According to lab measurements, SiO2 (α-quartz, along [100]) has a longitudinal speed of sound of 5.68 km/s.
According to lab measurements, GaSb (F-43m, zincblende, along [001], 300 K) has a longitudinal speed of sound of 3.97 km/s.